Measured properties

By experiment, one obtains for ZnS (F-43m, zincblende, natural, 0.42 wt% Fe) a density of 4.098 g/cm³.

Measurements on ThSi (Pnma, B27, calculated from lattice constants) yield a density of 9.03 g/cm³.

By experiment, one obtains for CoCr2O4 (298 K) a density of 5.14 g/cm³.

Measurements on Sb (R-3m) yield a density of 6.684 g/cm³.

By experiment, one obtains for SrAl3(PO4)2(OH)5(H2O) (goyazite) a density of 3.22 g/cm³.

By experiment, one obtains for NaBr (Fm-3m) a density of 3.207 g/cm³.

Measurements on La2Si2O7 (type A (tetragonal), 293 K) yield a density of 5.11 g/cm³.

Measurements on HgSO4 (orthorhombic, calculated from X-ray cell) yield a density of 6.5 g/cm³.

Measurements on Nb (at STP) yield a density of 8.57 g/cm³.

Measurements on Ca5(PO4)3(OH) yield a density of 3.155 g/cm³.

Measurements on Cs2Si2Te6 (monoclinic, calculated from X-ray cell) yield a density of 4.74 g/cm³.

Measurements on Po (α (cubic)) yield a density of 9.32 g/cm³.

By experiment, one obtains for Bi (specific gravity relative to water) a density of 9.75 g/cm³.

Measurements on Sn (white tin (tetragonal)) yield a density of 7.298 g/cm³.

Measurements on Pb (Fm-3m, fcc, 293 K) yield a density of 11.4 g/cm³.

By experiment, one obtains for PbF2 (Fm-3m, cubic) a density of 7.728 g/cm³.

By experiment, one obtains for SrSi2 a density of 3.401 g/cm³.

By experiment, one obtains for FeCl2(H2O)2 (monoclinic) a density of 2.36 g/cm³.

Measurements on Hf2InC (P63/mmc, theoretical density from lattice parameters) yield a density of 11.57 g/cm³.

Measurements on Ca2Al(OH)6Cl0.45(CO3)0.27(H2O)2.27 (R-3c, chloro-carboaluminate) yield a density of 2.054 g/cm³.

By experiment, one obtains for FeSO4(H2O)7 (P21/c) a density of 1.89 g/cm³.

Measurements on TiBe12 (I4/mmm, D2b) yield a density of 2.25 g/cm³.

Measurements on V (cubic, 298 K) yield a density of 6.022 g/cm³.

Measurements on UO2 (ceramic, 0 to 5% porosity) yield a density of 10.96 g/cm³.